formula	refractive index (experimental)
ZrO2 (at 633 nm, bulk)	2.148
Te (approximate, between 1 and 10 um)	5.4
Al(OH)3 (powder, mean index, mineral filler)	1.58
ZnAs2O4 (P21/c, at 589 nm, leiteite, middle principal value)	1.88
SiC (at 488 nm, hexagonal, along c, 298 K)	2.7423
Y2O3 (at 3000 nm)	1.872
Ca3Cr2Si3O12 (at 589 nm, uvarovite)	1.868
K2Cr2O7 (at 589 nm, α, triclinic, greatest principal value)	1.8197